Chromic sulfide possesses a band gap of 0.9 eV.

Going from Cs₂SnS₁₄ to SrZnGeS₄, the band gap rises from 2.44 eV to 3.63 eV.

Take the band gap of Li₄MgGe₂S₇ to be 4.12 eV.